Measured properties

## CoSbS (Pmn21, marcasite type (costibite), for Sb-S, 298 K)
Experimental results
bond length: 2.521 Å

## Nb6Cl14 (orthorhombic, to apex, within Nb6 octahedron, for Nb-Nb)
Experimental results
bond length: 2.89 Å